Measured properties

Q: What density has been measured for Ba4SiSb2Se11 (orthorhombic, X-ray density, 170 K)?
A: 5.291 g/cm³.

Task: give the experimental result for Fe3O4 (Fd-3m, spinel, 298 K).
Answer: density 5.19 g/cm³

Task: give the experimental result for Nb2C (Mo2C type, hexagonal, calculated from the lattice).
Answer: density 7.85 g/cm³

Q: What density has been measured for PbF2 (Fm-3m, fluorite, 296.55 K)?
A: 7.74 g/cm³.

Task: give the experimental result for ZnSe (cubic).
Answer: density 5.3 g/cm³

Q: What density has been measured for Cu5FeS4 (bornite)?
A: 5.075 g/cm³.

Task: give the experimental result for Pb5Sb6S14 (triclinic).
Answer: density 5.86 g/cm³

Q: What density has been measured for Li2TiO3 (C2/c)?
A: 3.42 g/cm³.